Laboratory data

- K0.08TiS2 (powder): unit cell (experimental) a = 3.405 Å, c = 75.5 Å
- GdN (Fm-3m, NaCl type): unit cell (experimental) a = 4.999 Å
- Co2.71Fe0.29Sn2S2 (trigonal, hexagonal axes): unit cell (experimental) a = 5.367 Å, c = 13.195 Å
- Na3FeF6 (cryolite type): unit cell (experimental) a = 5.52 Å, b = 5.74 Å, c = 7.97 Å